Reported measurements

In the laboratory, InSb (approximate, 0.8 eV resolution) shows a bulk plasmon energy of 14 eV.

According to lab measurements, Sb (film, maximum of Im(1/eps) from reflectance) has a bulk plasmon energy of 16 eV.

In the laboratory, CoO (approximate, 1200 eV primary energy) shows a bulk plasmon energy of 22 eV.

In the laboratory, C60 (fullerene solid, pi plasmon only) shows a bulk plasmon energy of 6.3 eV.

In the laboratory, K (averaged over plasmon momenta, slightly above long-wavelength limit) shows a bulk plasmon energy of 3.9 eV.

In the laboratory, Ga2O3 shows a bulk plasmon energy of 21 eV.

According to lab measurements, As2S3 (along c) has a bulk plasmon energy of 20 eV.

According to lab measurements, KI has a bulk plasmon energy of 11 eV.

According to lab measurements, C (film, evaporated carbon; averaged over plasmon momenta) has a bulk plasmon energy of 20 eV.

In the laboratory, Ni shows a bulk plasmon energy of 28 eV.

According to lab measurements, Mg (volume plasmon, oxidised Mg surface) has a bulk plasmon energy of 11 eV.

In the laboratory, C84 (fullerene solid, pi plasmon only) shows a bulk plasmon energy of 6 eV.

In the laboratory, LiF (loss peak interpreted as plasmon) shows a bulk plasmon energy of 25 eV.